Researchers measured Al (99.5% pure) and found that its melting point is 658 °C. When CrO3 is measured, the melting point is 187 °C. When CdEr4S7 (C2/m, monoclinic, Y5S7 type, incongruent) is measured, the melting point is 1350 °C. When Fe(NO3)3(H2O)9 is measured, the melting point is 47 °C. Researchers measured NO2NOS3O10 and found that its melting point is 126 °C. Researchers measured Yb2O3 and found that its melting point is 2346 °C. Researchers measured Hg2GeSe3 (incongruent) and found that its melting point is 568 °C. When TiC is measured, the melting point is 3120 °C. Researchers measured InSb (ZnS type) and found that its melting point is 525 °C. Researchers measured NaBi2Cl7 and found that its melting point is 226 °C. Researchers measured Ag2S and found that its melting point is 843 °C. When HgCl2 is measured, the melting point is 287 °C. When ZnAl2O4 is measured, the melting point is 1950 °C. When IrSb3 (Im-3, skutterudite, incongruent, peritectic temperature) is measured, the melting point is 1141 °C. When NH3 (P213, cubic, D0_1) is measured, the melting point is -77.73 °C. When Pt is measured, the melting point is 1752 °C.